Values from experiment

Researchers measured NaCl (adiabatic, 298 K) and found that its elastic constant C44 is 12.8 GPa.
When Ge (Fd-3m, diamond, 500 K) is measured, the elastic constant C44 is 64.9 GPa.